Measured properties

- Fe0.2TaS2 (relative to Fe metal, for Fe, 300 K): isomer shift (experimental) 0.8 mm/s
- PbTe (125Te, relative to ZnTe, for Te): isomer shift (experimental) 0.17 mm/s
- PrFe4B4 (R1+eFe4B4 tetragonal (eta phase), relative to iron at room temperature; approximate formula, slight rare-earth excess, for Fe, 300 K): isomer shift (experimental) 0.032 mm/s
- ErH2 (against Ho0.4Y0.6H2 source, uncertainty 0.18 mm/s, for Er, 4.24 K): isomer shift (experimental) -0.25 mm/s
- Fe6(OH)12CO3 (green rust one, GR1(CO3), relative to alpha-Fe; Fe(III) site D3; interlayer water omitted from formula, for Fe, 78 K): isomer shift (experimental) 0.47 mm/s
- CsFeF3 (relative to alpha-Fe; both Fe sites, for Fe, 298 K): isomer shift (experimental) 1.4 mm/s
- NpGe3 (237Np, against NpAl2, for Np, 4.2 K): isomer shift (experimental) 0.76 mm/s
- Mn3(Fe(CN)6)2 (relative to iron metal, for Fe, 300 K): isomer shift (experimental) -0.15 mm/s